Values from experiment

According to lab measurements, PbSO4 (Pnma, anglesite) has a melting point of 1087 °C.
In the laboratory, Pr (Im-3m, bcc) shows a melting point of 935 °C.
In the laboratory, KAlSi3O8 shows a melting point of 1180 °C.
In the laboratory, HfN (cubic) shows a melting point of 3307 °C.
In the laboratory, Y3Al5O12 (garnet, about 1% Nd-doped) shows a melting point of 1970 °C.
In the laboratory, Al2TiO5 shows a melting point of 1890 °C.
According to lab measurements, Cr2O3 has a melting point of 2343 °C.
According to lab measurements, Ca(AlO2)2 has a melting point of 1592 °C.
According to lab measurements, P2O4 (orthorhombic) has a melting point of 100 °C.
According to lab measurements, Mg2SiO4 (orthorhombic) has a melting point of 1890 °C.
According to lab measurements, Pt0.798Ir0.202 has a melting point of 1840 °C.
In the laboratory, MnI2 (under vacuum) shows a melting point of 638 °C.